Laboratory data

SiO2 (quartz, approximate specific gravity) | measured | density 2.65 g/cm³
Ni0.702Fe0.198Rh0.1 (Fm-3m, polycrystal, fcc) | measured | density 9.037 g/cm³
Rb (Im-3m, bcc, 100 K) | measured | density 1.59 g/cm³
AgGaSe2 (I-42d, chalcopyrite) | measured | density 5.84 g/cm³
Sn (α) | measured | density 5.765 g/cm³
(NH4)2SO4 (mascagnite) | measured | density 1.77 g/cm³
W2C | measured | density 17.3 g/cm³
Ag3SbS3 (pyrargyrite, natural mineral, specific gravity) | measured | density 5.76 g/cm³
K2Zn3(SeO3)4 (C2/c, calculated from X-ray cell) | measured | density 3.89 g/cm³
NH4Cr(SO4)2(H2O)12 (specific gravity) | measured | density 1.72 g/cm³
As (α, rhombohedral) | measured | density 5.778 g/cm³
SiO2 (high quartz, 873 K) | measured | density 2.518 g/cm³
CaMg3(Al5Mg)(OH)4(BO3)3Si6O18 (uvite) | measured | density 3.095 g/cm³
Ca2Mn3Si2O8(OH)4(H2O)9 (kittatinnyite) | measured | density 2.62 g/cm³
BeAl2O4 (chrysoberyl) | measured | density 3.67 g/cm³
Sr(Fe0.67W0.33)O3 (perovskite-type) | measured | density 6.309 g/cm³
Mg(H2PO2)2(H2O)6 (285.65 K) | measured | density 1.59 g/cm³
SiO2 (Pbcn, seifertite) | measured | density 4.294 g/cm³
TiSi2 (Fddd, X-ray density) | measured | density 4.08 g/cm³
Sn (white, 298 K) | measured | density 7.287 g/cm³
Sn8.65Pb0.35Bi4Se15 (monoclinic, calculated from X-ray cell) | measured | density 6.7 g/cm³
Mn4Al2(CO3)(OH)12(H2O)3 (P6322, charmarite-2H, X-ray density) | measured | density 2.5 g/cm³
TaC (cubic) | measured | density 14.48 g/cm³
CsBaI3 (Eu-doped) | measured | density 4.8 g/cm³